Measured properties

[experimental] Zr (Im-3m, polycrystal, bcc, provisional value, 1600 K): linear thermal expansion coefficient = 10.3 10⁻⁶/K
[experimental] Fe2(MoO4)3 (Pbcn, orthorhombic Sc2(WO4)3 type, average linear, 813 to 1073 K): linear thermal expansion coefficient = 1.14 10⁻⁶/K
[experimental] KN3 (tetragonal, along a, 298 K): linear thermal expansion coefficient = 45.2 10⁻⁶/K
[experimental] BaTi4(PO4)6 (ceramic, NZP type, bulk, 301 to 1273 K): linear thermal expansion coefficient = 2.4 10⁻⁶/K
[experimental] SiC (ceramic, sintered and post-HIPed, 98-99% SiC, zero porosity, guideline value, 303 to 1773 K): linear thermal expansion coefficient = 4.8 10⁻⁶/K
[experimental] Ba2FeMoO6 (perovskite, oxygen-deficient, in N2, 300 to 1273 K): linear thermal expansion coefficient = 13.3 10⁻⁶/K
[experimental] Pu (Fm-3m, δ (fcc), 593 to 713 K): linear thermal expansion coefficient = -8.6 10⁻⁶/K
[experimental] Pd (Fm-3m, fcc, 273 K): linear thermal expansion coefficient = 11.67 10⁻⁶/K
[experimental] LiAlSiO4 (β-eucryptite, Al/Si ordered, along a, 20 to 298 K): linear thermal expansion coefficient = 1.81 10⁻⁶/K
[experimental] TiC (Fm-3m, NaCl type): linear thermal expansion coefficient = 7.5 10⁻⁶/K
[experimental] Al2O3 (ceramic, 99.7% Al2O3, 293 to 1273 K): linear thermal expansion coefficient = 8.1 10⁻⁶/K
[experimental] FeSi (298 K): linear thermal expansion coefficient = 13 10⁻⁶/K
[experimental] AlN (P63mc, wurtzite): linear thermal expansion coefficient = 3.1 10⁻⁶/K
[experimental] U (P42/mnm, β, within β-phase range, along a): linear thermal expansion coefficient = 25 10⁻⁶/K
[experimental] Rb3C60 (Fm-3m, fcc, linear, from lattice parameter): linear thermal expansion coefficient = 31 10⁻⁶/K
[experimental] Bi (293 K): linear thermal expansion coefficient = 13.9 10⁻⁶/K
[experimental] Ni (99.95% purity, 293 to 573 K): linear thermal expansion coefficient = 13.3 10⁻⁶/K
[experimental] Ba8Ga16Si30 (Pm-3n, type-I clathrate, 20 to 300 K): linear thermal expansion coefficient = 8.3 10⁻⁶/K
[experimental] MgO (Fm-3m, rock salt, 283 K): linear thermal expansion coefficient = 9.84 10⁻⁶/K
[experimental] C (graphite, annealed pyrolytic graphite, highly oriented, along c): linear thermal expansion coefficient = 24 10⁻⁶/K
[experimental] As2Se3 (amorphous, glass, below Tg, 300 to 500 K): linear thermal expansion coefficient = 21.6 10⁻⁶/K
[experimental] YBa2Cu4O8 (polycrystal, no preferred orientation, 293 K): linear thermal expansion coefficient = 11 10⁻⁶/K
[experimental] Si3N4 (P63, β, along c, 273 to 773 K): linear thermal expansion coefficient = 2.84 10⁻⁶/K
[experimental] Pt (273 to 373 K): linear thermal expansion coefficient = 8.82 10⁻⁶/K
[experimental] MoSi2 (1773 K): linear thermal expansion coefficient = 9 10⁻⁶/K
[experimental] (Pr0.6Sr0.4)0.99Fe0.8Co0.2O3 (oxygen content 3-delta, 373 to 1273 K): linear thermal expansion coefficient = 19.9 10⁻⁶/K
[experimental] Mo2C (orthorhombic, along c, 298 K): linear thermal expansion coefficient = 8.2 10⁻⁶/K
[experimental] LiB3O5 (along c, 273 K): linear thermal expansion coefficient = -95.4 10⁻⁶/K
[experimental] Al (800 K): linear thermal expansion coefficient = 34 10⁻⁶/K
[experimental] Al2O3 (99% alumina): linear thermal expansion coefficient = 6.3 10⁻⁶/K
[experimental] SiO2 (amorphous, fused quartz, 293 to 333 K): linear thermal expansion coefficient = 0.4 10⁻⁶/K
[experimental] SiC (ceramic, α, sintered with B and C additives): linear thermal expansion coefficient = 4.02 10⁻⁶/K